Reported measurements

formula	activation energy of diffusion (lab-measured) [kcal/mol]
MgAl2O4 (spinel, for O)	105
La (polycrystal, for Au, 883 to 1073 K)	18.1
Pr (polycrystal, β, for La, 1073 to 1203 K)	25.7
Fe0.8Co0.2 (polycrystal, for Co, 1233 to 1493 K)	62.5
Ag0.72Cd0.28 (tracer diffusion in homogeneous alloy; percentages taken as atomic, for Ag, 778 to 1013 K)	37.3
Ni (polycrystal, for Ce, 973 to 1373 K)	60.8
Li (Im-3m, polycrystal, bcc, for Li, 308 to 451 K)	12.6
Fe (γ (fcc), for Co)	72.5
Zn (for Zn)	23.9
TiO2 (for O)	65
Ti (polycrystal, α, for C, 873 to 1073 K)	30.5
Ni0.514Co0.486 (for Ni, 974 to 1092 K)	63.6
Ti (polycrystal, β, second of two Arrhenius terms, for V, 1173 to 1818 K)	57.2
Co0.49Ni0.51 (polycrystal, paramagnetic region, for Ni, 1173 to 1463 K)	60.6
Fe (bcc, for N)	18
Pb (for Pb, 487 to 568 K)	25.5
Nb0.89Ti0.11 (for Nb, 1993 to 2433 K)	91
Zr (polycrystal, β, for Mn, 1233 to 1433 K)	33.6
Au0.495Cd0.505 (for Cd, 713 to 823 K)	29.2
Fe (polycrystal, very dilute carbon, near room temperature, for C)	19.8
SiO2 (quartz, for Ca)	68
Fe0.971Si0.029 (polycrystal, for Fe, 1240 to 1689 K)	52.2
Ti (polycrystal, β, for Ti, 1173 to 1853 K)	36.5
KAlSi3O8 (orthoclase, Or94 composition, for Rb, 973 to 1073 K)	73